According to lab measurements, Ni (for Ni, 1422 to 1663 K) has an activation energy of diffusion of 66 kcal/mol.
According to lab measurements, In (for Ag, along c, 298 to 413 K) has an activation energy of diffusion of 12 kcal/mol.
According to lab measurements, Ti (polycrystal, β, higher-energy term of two, for Nb, 1273 to 1873 K) has an activation energy of diffusion of 73 kcal/mol.
According to lab measurements, U0.39Zr0.61 (polycrystal, for Zr, 1173 to 1338 K) has an activation energy of diffusion of 35 kcal/mol.
In the laboratory, Zr (Im-3m, β, for N, 1193 to 1913 K) shows an activation energy of diffusion of 31 kcal/mol.
According to lab measurements, Ag0.864Cd0.136 (for Cd, 773 to 1173 K) has an activation energy of diffusion of 39 kcal/mol.
According to lab measurements, H2O (ice, for HF, along c) has an activation energy of diffusion of 4.6 kcal/mol.
In the laboratory, Ni0.92Cr0.08 (for Ni) shows an activation energy of diffusion of 66 kcal/mol.
In the laboratory, Be (for Fe, 973 to 1349 K) shows an activation energy of diffusion of 52 kcal/mol.
In the laboratory, Nb0.25Ti0.75 (polycrystal, for U, 1173 to 1673 K) shows an activation energy of diffusion of 54 kcal/mol.
In the laboratory, Fe0.1Ti0.9 (polycrystal, for Nb, 1123 to 1473 K) shows an activation energy of diffusion of 41 kcal/mol.
In the laboratory, Zn (for In, in the basal plane, 544 to 686 K) shows an activation energy of diffusion of 20 kcal/mol.